Laboratory data

TiO2 (973 K) was studied experimentally, and its thermal conductivity equals 0.03 W/(cm K).
VSi2 (polycrystal, 1873 K) was studied experimentally, and its thermal conductivity equals 0.251 W/(cm K).
Zn (573 K) was studied experimentally, and its thermal conductivity equals 1.11 W/(cm K).
Al2O3 (R-3c, sapphire, heat flow at 60 degrees to c axis, high-purity synthetic, 1000 K) was studied experimentally, and its thermal conductivity equals 0.105 W/(cm K).
Pt (99.999% pure, 600 K) was studied experimentally, and its thermal conductivity equals 0.72 W/(cm K).
CaSnO3 (specimen density 5.08 g/cm3, 0.57% water absorption, second run, 406.8 K) was studied experimentally, and its thermal conductivity equals 0.0295 W/(cm K).
ZrC (from measured diffusivity and specific heat, 1873 K) was studied experimentally, and its thermal conductivity equals 0.439 W/(cm K).
As measured, SiO2 (quartz, recommended values, high purity, along c, 200 K) is found to have a thermal conductivity of 0.164 W/(cm K).
As measured, Fe3O4 (magnetite, annealed at 1500 K in CO/CO2, vacancy concentration 2e17 cm-3, 195.8 K) is found to have a thermal conductivity of 0.071 W/(cm K).
SiC (F-43m, polycrystal, β (cubic), made by pyrolysis of chlorosilanes, 4.97 K) was studied experimentally, and its thermal conductivity equals 0.0125 W/(cm K).
As measured, W (purity at least 99.9%, 14 K) is found to have a thermal conductivity of 60.4 W/(cm K).
As measured, KCl0.902Br0.098 (15 K) is found to have a thermal conductivity of 0.29 W/(cm K).